Values from experiment

According to lab measurements, ZnSb (doped thermoelectric material) has a thermal conductivity of 1.6 W/(m K).
According to lab measurements, Pt (pure, 773.15 K) has a thermal conductivity of 79.084 W/(m K).
According to lab measurements, Cu (Fm-3m, fcc, 99.95% pure, 293 K) has a thermal conductivity of 397 W/(m K).
In the laboratory, Zn (at STP) shows a thermal conductivity of 115 W/(m K).
According to lab measurements, Al (673 K) has a thermal conductivity of 216 W/(m K).
According to lab measurements, Si3N4 (ceramic, heat-treated 60 h at 1900 C) has a thermal conductivity of 177 W/(m K).
In the laboratory, BeO (ceramic, α, 99.5% pure, density 2.90 g/cm3, 1073 K) shows a thermal conductivity of 29 W/(m K).
In the laboratory, Ni (commercially pure nickel (Ni 200), 873 K) shows a thermal conductivity of 59.7 W/(m K).
In the laboratory, Pd shows a thermal conductivity of 75.5 W/(m K).
According to lab measurements, CuAlO2 (delafossite, bulk material, 298 K) has a thermal conductivity of 3.5 W/(m K).
According to lab measurements, Ag (293 K) has a thermal conductivity of 407 W/(m K).
In the laboratory, Rh shows a thermal conductivity of 149.9 W/(m K).
According to lab measurements, SiO2 (amorphous, fused silica, 99.99% pure, 673 K) has a thermal conductivity of 1.9 W/(m K).
According to lab measurements, Ti1.05S2 (polycrystal, lattice part, textured bulk sample, in-plane (perpendicular to pressing direction), in the basal plane, 300 K) has a thermal conductivity of 1.2 W/(m K).
In the laboratory, C (diamond, approximate, pure diamond, 310 K) shows a thermal conductivity of 2000 W/(m K).
According to lab measurements, Cu (99.9% purity, 293 K) has a thermal conductivity of 390 W/(m K).